Experimental results

Experiments find that Tm2O3 (Ia-3, C-type (bcc), 298.15 K) has a formation enthalpy of -1889 kJ/mol.

Experiments find that SeO3 (tetragonal) has a formation enthalpy of -167 kJ/mol.

Experiment gives PbSO4 (anglesite, 298 K) a formation enthalpy of -923.14 kJ/mol.

Experiment gives H3BO3 (crystalline, 298 K) a formation enthalpy of -1094.3 kJ/mol.

Experiment gives SrBr2 (298 K) a formation enthalpy of -716 kJ/mol.

Experiment gives TiO2 (anatase, 298 K) a formation enthalpy of -933.03 kJ/mol.

Experiment gives KMg3AlSi3O10(OH)2 (phlogopite, Al/Si disordered, 298.15 K) a formation enthalpy of -6226 kJ/mol.

Experiment gives Ca5(PO4)3OH (hydroxyapatite, 298 K) a formation enthalpy of -6721.6 kJ/mol.

Experiments find that VO2 (298.15 K) has a formation enthalpy of -717.6 kJ/mol.

Experiment gives CaS (298 K) a formation enthalpy of -465.3 kJ/mol.

Experiment gives CaCO3 (298 K) a formation enthalpy of -1211.3 kJ/mol.

Experiments find that Cr2O3 (298 K) has a formation enthalpy of -1140.6 kJ/mol.

Experiment gives Ho2O3 (C-type) a formation enthalpy of -1881 kJ/mol.

Experiment gives BeCl2 (orthorhombic β, 298 K) a formation enthalpy of -496.2 kJ/mol.

Experiment gives PbBr2 (Pnma, C23, 298 K) a formation enthalpy of -277 kJ/mol.

Experiment gives Mo2C (298.15 K) a formation enthalpy of -53.1 kJ/mol.

Experiment gives IrO2 (298 K) a formation enthalpy of -240.16 kJ/mol.

Experiment gives Mg(ClO4)2(H2O)4 (298 K) a formation enthalpy of -1836.3 kJ/mol.

Experiment gives K2MnO4 (orthorhombic) a formation enthalpy of -1180 kJ/mol.

Experiments find that Na2CO3 (α, 298 K) has a formation enthalpy of -1130.7 kJ/mol.

Experiment gives ScBr3 (298 K) a formation enthalpy of -799 kJ/mol.

Experiments find that Nb2O5 (298 K) has a formation enthalpy of -1910 kJ/mol.

Experiments find that Tb(NO3)3(H2O)4 (tetrahydrate) has a formation enthalpy of -2456.4 kJ/mol.

Experiments find that WSi2 (tetragonal, 298 K) has a formation enthalpy of -92.1 kJ/mol.